Al2O3 (ceramic, not fully dense, 3600 kg/m3) by measurement -> thermal conductivity 16.8 W/(m K)
ZnS (Raytheon standard grade, 296 K) by measurement -> thermal conductivity 17 W/(m K)
MgO (373 K) by measurement -> thermal conductivity 34.3 W/(m K)
U (298 K) by measurement -> thermal conductivity 27.93 W/(m K)
MgO (cubic, 1478 K) by measurement -> thermal conductivity 5.44 W/(m K)
Au0.504Ag0.496 (approximate; composition converted from weight percent, 373 K) by measurement -> thermal conductivity 89 W/(m K)
Al2O3 (ceramic, 99.9 wt% pure, 373 K) by measurement -> thermal conductivity 27.6 W/(m K)
C (Fd-3m, film, diamond, microcrystalline CVD film, reduced by grain boundaries and defects) by measurement -> thermal conductivity 100 W/(m K)